Experimental results

Measurements on Cd (hcp, along c) yield a Young's modulus of 29 GPa. By experiment, one obtains for Ti0.50C0.50 (film, layer composition of graded coating) a Young's modulus of 290 GPa. By experiment, one obtains for B4C (ceramic) a Young's modulus of 446 GPa. By experiment, one obtains for Al2O3 (R-3c, α, sapphire fibre, 150 um diameter, along fibre axis) a Young's modulus of 480 GPa. Measurements on Al2O3 (ceramic, 1573 K) yield a Young's modulus of 240 GPa. Measurements on H2O (P63/mmc, polycrystal, ice Ih, adiabatic, isotropic average of single-crystal elastic data, 257 K) yield a Young's modulus of 9.3 GPa. Measurements on Ni78Si10B12 (amorphous) yield a Young's modulus of 80 GPa. Measurements on BN (F-43m, zincblende) yield a Young's modulus of 900 GPa. By experiment, one obtains for Ta4ZrC5 (about 91% dense, 298 K) a Young's modulus of 406 GPa. Measurements on Al2O3 (ceramic, 1273 K) yield a Young's modulus of 317 GPa. Measurements on AlN (whisker, along its axis) yield a Young's modulus of 344 GPa. Measurements on V (Im-3m, bcc, approximate, commercially pure metal, 294 K) yield a Young's modulus of 138 GPa. By experiment, one obtains for As50S20Se30 (amorphous) a Young's modulus of 14 GPa. By experiment, one obtains for SiC (discontinuous crystalline fibre, 0.2 um diameter) a Young's modulus of 500 GPa. By experiment, one obtains for Al (293 K) a Young's modulus of 72 GPa. Measurements on Al2O3 yield a Young's modulus of 367 GPa.